[experimental] SiO2 (amorphous, silica glass, fused silica): Young's modulus = 72 GPa